{"formula": "Mg (enthalpy of formation of gaseous atoms at 298 K, 298 K)", "source": "measured", "cohesive energy [kJ/mol]": 150}
{"formula": "Zr (sublimation enthalpy to atoms)", "source": "measured", "cohesive energy [kJ/mol]": 610}